The valence and conduction bands of TlPbI3 are separated by 2.3 eV.

It takes about 1.6 eV to lift an electron across the band gap of Pb4SeBr6.